Measured properties

Task: give the experimental result for W (mean of several measurements, 2273 K).
Answer: mean surface energy 2.8 J/m²

Q: What mean surface energy has been measured for B2O3 (solid)?
A: 0.096 J/m².

Task: give the experimental result for Ni (in equilibrium with own vapor, 1523 K).
Answer: mean surface energy 1.9 J/m²

Q: What mean surface energy has been measured for Fe?
A: 2.1 J/m².

Q: What mean surface energy has been measured for Sn (reported as surface stress, near melting point, in vacuum, 488 K)?
A: 0.69 J/m².

Q: What mean surface energy has been measured for Ag?
A: 1.1 J/m².

Task: give the experimental result for Ag (in ultra high vacuum or helium).
Answer: mean surface energy 1.1 J/m²

Q: What mean surface energy has been measured for Cu (in lead vapour, lead-adsorbed surface, not clean, 1023 K)?
A: 0.73 J/m².